composition	monoclinic angle β (experimental) [°]
Bi(PO3)3 (monoclinic, P21/a setting)	93.35
Pr(OH)MoO4 (monoclinic)	113
Y4I5C	103.22
Na2CuGaF7 (monoclinic weberite type (Z = 8), 298 K)	109.29
Na3LiFeSbO6	108.47
Al(OH)3 (bayerite, α)	90.27
Tl6Pb32As70S140 (enneasartorite)	101.93
CaMg(SiO3)2	74.2
CoAsS (alloclasite)	90.03
FeAsS (monoclinic)	90
Pb4Zn2(SO4)(SiO4)(Si2O7) (queitite)	108.2
Ca(UO2)3(CO3)2O2(H2O)6 (fontanite)	90.064